Measured properties

Researchers measured CaB2Si2O8 (Pnma, danburite, calculated from X-ray cell) and found that its density is 3 g/cm³.
Researchers measured PbSO4 (II, 318 K) and found that its density is 6.3 g/cm³.
When ZnO is measured, the density is 5.7 g/cm³.
Researchers measured Na2SO3 (hexagonal, 288 K) and found that its density is 2.6 g/cm³.
Researchers measured Cu3AsS4 (Pmn21, enargite, specific gravity) and found that its density is 4.4 g/cm³.
Researchers measured GaNH4(SO4)2(H2O)12 (Pa-3, alum) and found that its density is 1.8 g/cm³.
When OsS2 (Pa-3, erlichmanite, from X-ray cell) is measured, the density is 9.5 g/cm³.
Researchers measured Th2MnN3 (Immm) and found that its density is 11 g/cm³.
Researchers measured CaAl2(OH)8(H2O)3.84 (P63/m, CAH10, X-ray density) and found that its density is 1.6 g/cm³.
Researchers measured KI (cubic, 300 K) and found that its density is 3.1 g/cm³.
When Mg(H2PO2)2(H2O)6 (I41/acd) is measured, the density is 1.6 g/cm³.
Researchers measured NaCa2Mn2V3O12 (Ia-3d, garnet) and found that its density is 3.7 g/cm³.